Values from experiment

When BaI2 (Pnma, C23) is measured, the heat of fusion is 26.5 kJ/mol.